Reported measurements

GaAs (film, acceptor, substitutional on Ga site, for Mn) by measurement -> defect level above the valence band 113 meV
InN (film, acceptor, for Mg, 16 K) by measurement -> defect level above the valence band 61 meV
SiC (3C, acceptor, approximate value, for Al) by measurement -> defect level above the valence band 200 meV
Hg0.61Cd0.39Te (film, acceptor, As-implanted MBE film, for Hg vacancy) by measurement -> defect level above the valence band 14 meV
GaAs (acceptor, Ga site, optical binding energy, for Be) by measurement -> defect level above the valence band 28 meV
GaP (acceptor, Ga site, for Mg) by measurement -> defect level above the valence band 60 meV
GaAs (acceptor, for Mg, 5 K) by measurement -> defect level above the valence band 28 meV
In0.53Ga0.47As (acceptor, activation energy, for Mn) by measurement -> defect level above the valence band 52 meV
Si (acceptor, substitutional, for Tl) by measurement -> defect level above the valence band 260 meV
Si (acceptor, ground-state ionization energy, for B) by measurement -> defect level above the valence band 46 meV
SiC (F-43m, 3C, acceptor, approximate, for B) by measurement -> defect level above the valence band 730 meV
GaAs (acceptor, approximate value, low concentration, for Zn) by measurement -> defect level above the valence band 30 meV
SiC (R3m, 15R, acceptor, cubic site, for Al) by measurement -> defect level above the valence band 236 meV
Ge (acceptor, for Fe) by measurement -> defect level above the valence band 310 meV
GaAs (for Cu) by measurement -> defect level above the valence band 400 meV
Al0.2Ga0.8As (film, Fe-related hole trap, apparent activation energy, LPE, for Fe) by measurement -> defect level above the valence band 610 meV
InSb (acceptor, thermal activation energy, Na 5.8e14 cm-3, 52% compensated, after X-irradiation at 77 K, for Ge) by measurement -> defect level above the valence band 9.2 meV
Ge (acceptor complex, ionization energy, for Zn-H complex) by measurement -> defect level above the valence band 13 meV
CdTe (acceptor complex, binding energy, for Cd vacancy-Cl donor pair (A-center)) by measurement -> defect level above the valence band 125 meV
InSb (acceptor, from absorption edge shift, for Zn or Cd, 10 K) by measurement -> defect level above the valence band 7.9 meV
SiC (F-43m, 3C, acceptor, for O) by measurement -> defect level above the valence band 180 meV
GaAs (acceptor, Ga site, ionization energy of neutral Be, for Be) by measurement -> defect level above the valence band 28 meV